Experimental results

composition	transition pressure (experimental) [GPa]
GaAs (zincblende, to metallic high-pressure phase, approximate, increasing pressure)	17
K2S (479.6 K)	0.49